Values from experiment

Q: What Young's modulus has been measured for ZnS (ceramic, polycrystal average computed from measured single-crystal data, 293 K)?
A: 87 GPa.

Q: What Young's modulus has been measured for Cu (Fm-3m, fcc, Hill average from measured single-crystal constants, 298 K)?
A: 127 GPa.

Task: give the experimental result for (Y2O3)0.03(ZrO2)0.97 (ceramic, sintered).
Answer: Young's modulus 200 GPa

Task: give the experimental result for Cu (isothermal, approximate value, 273 K).
Answer: Young's modulus 120 GPa

Q: What Young's modulus has been measured for UO2?
A: 200 GPa.

Q: What Young's modulus has been measured for Si3N4 (ceramic, β, hot-pressed, perpendicular to pressing direction)?
A: 320 GPa.

Task: give the experimental result for BeO (ceramic, sintered, 3.5% porosity, 873 K).
Answer: Young's modulus 286 GPa

Task: give the experimental result for SiC (beta, CVD, 298 K).
Answer: Young's modulus 465 GPa

Task: give the experimental result for BeO (ceramic).
Answer: Young's modulus 330 GPa

Task: give the experimental result for SiC (ceramic, hot-pressed, with sintering additives).
Answer: Young's modulus 440 GPa

Q: What Young's modulus has been measured for Al2O3 (ceramic, commercial 99.9% alumina)?
A: 406 GPa.

Task: give the experimental result for Ta (grade Ta-GS).
Answer: Young's modulus 180 GPa

Q: What Young's modulus has been measured for Al2O3 (ceramic, α, tensile modulus, transparent, 99.9% pure)?
A: 370 GPa.

Task: give the experimental result for Ti50Cu50 (amorphous).
Answer: Young's modulus 100 GPa

Q: What Young's modulus has been measured for Al2O3 (fiber)?
A: 400 GPa.

Task: give the experimental result for MgAl2O4 (Fd-3m, spinel).
Answer: Young's modulus 275 GPa

Q: What Young's modulus has been measured for TiC?
A: 451 GPa.

Task: give the experimental result for SiC (whisker, tensile modulus).
Answer: Young's modulus 480 GPa

Task: give the experimental result for W (bulk form).
Answer: Young's modulus 400 GPa

Q: What Young's modulus has been measured for SiC (hexagonal)?
A: 400 GPa.

Q: What Young's modulus has been measured for Si3N4 (ceramic, bearing-grade ceramic)?
A: 305 GPa.

Q: What Young's modulus has been measured for C (diamond)?
A: 1220 GPa.

Q: What Young's modulus has been measured for TaBe12 (tetragonal, 1533 K)?
A: 165 GPa.

Task: give the experimental result for Zr (polycrystal, hcp, annealed, 298 K).
Answer: Young's modulus 89 GPa

Q: What Young's modulus has been measured for W (2673 K)?
A: 220 GPa.

Q: What Young's modulus has been measured for Mg (P63/mmc, hcp, annealed, 300 K)?
A: 45 GPa.

Task: give the experimental result for Co (hexagonal).
Answer: Young's modulus 211 GPa

Q: What Young's modulus has been measured for Al2O3 (ceramic, structural ceramic)?
A: 344 GPa.

Q: What Young's modulus has been measured for MoSi2?
A: 440 GPa.

Task: give the experimental result for Ti3Al.
Answer: Young's modulus 145 GPa

Q: What Young's modulus has been measured for Cu (typical value)?
A: 125 GPa.

Task: give the experimental result for NaCl (Fm-3m, polycrystal, halite, average modulus, 298 K).
Answer: Young's modulus 34 GPa